[experimental] Cu(UO2)2(PO4)2(H2O)11 (I4/mmm, torbernite): density = 3.22 g/cm³
[experimental] Al6(PO4)4(OH)6(H2O)11 (kobokoboite, triclinic): density = 2.21 g/cm³
[experimental] Al4C3 (specific gravity): density = 2.99 g/cm³
[experimental] HfN (cubic, theoretical density): density = 13.94 g/cm³
[experimental] Cu5As2 (koutekite, directly measured): density = 8.48 g/cm³
[experimental] Fe2Al4Si5O18 (sekaninaite, orthorhombic): density = 2.77 g/cm³
[experimental] Si3N4 (β hexagonal, theoretical density): density = 3.19 g/cm³
[experimental] Na2B4O7(H2O)10 (borax, given as specific gravity): density = 1.73 g/cm³